Laboratory data

As measured, PbCO3 (cerussite, printed as specific gravity) is found to have a density of 6.55 g/cm³.
GeS2 (Fdd2, orthorhombic, 287 K) was studied experimentally, and its density equals 2.942 g/cm³.
NaBr (273 K) was studied experimentally, and its density equals 3.213 g/cm³.
As measured, MgGa2O4 (Fd-3m, spinel) is found to have a density of 5.298 g/cm³.
CsBr (298 K) was studied experimentally, and its density equals 4.456 g/cm³.
As measured, PtS2 (P-3m1, CdI2 type, slightly Pt-deficient) is found to have a density of 7.7 g/cm³.
Ce (Fm-3m, α, fcc, phase stable below -150 C) was studied experimentally, and its density equals 8.23 g/cm³.
As measured, Mg2(B4O5(OH)4)2(H2O) (halurgite, calculated from X-ray cell) is found to have a density of 2.25 g/cm³.
BaSnO3 was studied experimentally, and its density equals 7.24 g/cm³.
As measured, UAsS (P4/nmm, PbFCl type) is found to have a density of 9.326 g/cm³.
As measured, MgAl2O4 (Fd-3m, spinel, natural mineral) is found to have a density of 3.6 g/cm³.
As measured, SiC (R3m, 15R) is found to have a density of 3.21 g/cm³.